{"formula": "S4N4 (monoclinic)", "source": "experimental", "unit cell": "a = 8.75 Å, b = 7.16 Å, c = 8.65 Å"}
{"formula": "CaH2 (cotunnite, 298 K)", "source": "experimental", "unit cell": "a = 5.936 Å, b = 3.6 Å, c = 6.838 Å"}